According to lab measurements, Si (film, silicon-on-sapphire film, pulsed laser irradiated, best value, under tensile stress, Hall) has an electron mobility of 550 cm²/(V s).

In the laboratory, SnO2 (film, epitaxial film 100 nm thick, limited by crystal defects) shows an electron mobility of 37 cm²/(V s).

According to lab measurements, InAs (film, 5e+16 carriers per cm³, n-type, epitaxial MBE film on GaAs, 300 K) has an electron mobility of 16700 cm²/(V s).

In the laboratory, PbSe (maximum value, Hall, 300 K) shows an electron mobility of 1000 cm²/(V s).

According to lab measurements, GaN (film, 3e+18 carriers per cm³, n-type, HVPE film on sapphire, Hall, 300 K) has an electron mobility of 276 cm²/(V s).

According to lab measurements, Ge (near-intrinsic impurity level, 300 K) has an electron mobility of 3900 cm²/(V s).

In the laboratory, WSe2 (layered dichalcogenide, approximate, in the basal plane) shows an electron mobility of 100 cm²/(V s).

According to lab measurements, GaAs (film, 3.5e+14 carriers per cm³, n-type epitaxial layer, 300 K) has an electron mobility of 7600 cm²/(V s).